Laboratory data

As measured, SiO2 (low quartz, along c, 298 K) is found to have a thermal conductivity of 10 W/(m K).

Be (200 K) was studied experimentally, and its thermal conductivity equals 301 W/(m K).